Experimental results

LaB6 (polycrystal, load 0.49 N) was studied experimentally, and its Vickers hardness equals 24.7 GPa.
As measured, Be (P63/mmc, hcp, Meyer hardness, 1.08 HV) is found to have a Vickers hardness of 1.62 GPa.
Cr2AlC (polycrystal, 211 MAX phase, 10 N load) was studied experimentally, and its Vickers hardness equals 5.5 GPa.
LaPO4 (ceramic) was studied experimentally, and its Vickers hardness equals 4.86 GPa.
As measured, ZrSi2 (orthorhombic) is found to have a Vickers hardness of 10.3 GPa.
NaAl11O17 (β-Al2O3) was studied experimentally, and its Vickers hardness equals 13.7 GPa.
As measured, Ti2AlC0.5N0.5 (polycrystal, 211 MAX phase, 10 N load, 25 um grains) is found to have a Vickers hardness of 5.5 GPa.
Al2O3 (298 K) was studied experimentally, and its Vickers hardness equals 22.8 GPa.
As measured, Cr2AlC is found to have a Vickers hardness of 3.5 GPa.
Fe80P13C7 (amorphous) was studied experimentally, and its Vickers hardness equals 7.448 GPa.
As measured, Al2O3 (ceramic, 99.5% purity) is found to have a Vickers hardness of 16 GPa.
As measured, Co65Ti20W15 (amorphous, spark plasma sintered, 99.6% dense) is found to have a Vickers hardness of 8.7 GPa.